Researchers measured Ca2Ce4(CO3)6F4 (B2S2) and found that its unit cell is a = 7.14 Å.